Values from experiment

## Ba21(Fe2S4)19
Measured results
unit cell: c = 104.84 Å

## Pb3Cl4(OH)2 (fiedlerite)
Measured results
unit cell: a = 16.59 Å, b = 8 Å, c = 7.19 Å

## Fe7C3 (P63mc, h-Fe7C3)
Measured results
unit cell: a = 6.88 Å, c = 4.54 Å

## Na0.25WO2.75F0.25 (cubic bronze, approximate composition)
Measured results
unit cell: a = 3.811 Å

## Ce (Fm-3m, ccp, 298 K)
Measured results
unit cell: a = 5.161 Å

## NaB15
Measured results
unit cell: a = 5.847 Å, b = 8.415 Å, c = 10.298 Å

## UGaNi (P-62m, Fe2P type, 298 K)
Measured results
unit cell: c = 4.012 Å

## Fe3S4 (spinel)
Measured results
unit cell: a = 9.88 Å

## NiO (cF8)
Measured results
unit cell: a = 4.19 Å

## Cs2Mn2(BeF4)3 (P213, langbeinite type)
Measured results
unit cell: a = 10.376 Å

## TiTe2 (P-3m1, CdI2 type)
Measured results
unit cell: a = 3.777 Å, c = 6.498 Å

## PuNiGa4 (YNiAl4 type)
Measured results
unit cell: a = 4.121 Å, b = 15.477 Å, c = 6.491 Å

## TbFe11TiC (I4/mmm, ThMn12 type)
Measured results
unit cell: a = 8.57 Å, c = 4.81 Å

## CeN (pure and stoichiometric)
Measured results
unit cell: a = 5.018 Å

## Ca2Na2Nb4O13 (I4/mmm)
Measured results
unit cell: a = 3.872 Å, c = 36.937 Å

## K2O2 (orthorhombic)
Measured results
unit cell: a = 6.735 Å, b = 7 Å, c = 6.47 Å

## UTc3C0.55 (face-centred cubic, lower carbon limit of phase)
Measured results
unit cell: a = 4.132 Å

## Nb0.487Rh0.513 (P4/mmm, α2, L1_0 (AuCu type))
Measured results
unit cell: a = 4.019 Å, c = 3.809 Å

## Ni(H2O)6(Sb(OH)6)2
Measured results
unit cell: a = 16.05 Å, c = 9.79 Å

## Pt(NH3)4CuCl4 (Becton's salt)
Measured results
unit cell: a = 7.687 Å, b = 7.941 Å, c = 8.057 Å

## NbAl3 (tetragonal)
Measured results
unit cell: c = 8.601 Å

## K2S2O5 (K0_1 type)
Measured results
unit cell: a = 7.545 Å, b = 6.165 Å, c = 6.929 Å

## Li0.5Bi0.5MoO4 (I41/a, scheelite)
Measured results
unit cell: a = 5.232 Å, c = 11.5 Å

## Cs4CoCr4F18 (P-3m1)
Measured results
unit cell: a = 7.203 Å, c = 10.761 Å

## Na1.515EuGeS4
Measured results
unit cell: a = 23.322 Å, c = 6.838 Å

## S (β)
Measured results
unit cell: a = 10.926 Å, b = 10.885 Å, c = 10.79 Å

## Co0.1Mn0.9Al2O4 (Fd-3m, spinel)
Measured results
unit cell: a = 8.208 Å

## Mg3Si2O5(OH)4 (clinochrysotile 2Mc1)
Measured results
unit cell: a = 5.34 Å, b = 9.25 Å, c = 14.65 Å

## ZnGa2Se4 (tetragonal)
Measured results
unit cell: a = 5.501 Å

## Pb8O2Zn(OH)6(SO4)4(H2O)6 (sulfatoredmondite, monoclinic)
Measured results
unit cell: a = 17.294 Å, b = 7.367 Å, c = 12.727 Å

## NaBO2 (R-3c, hexagonal)
Measured results
unit cell: c = 6.422 Å

## Ti3Li2CoO8 (ordered spinel)
Measured results
unit cell: a = 8.377 Å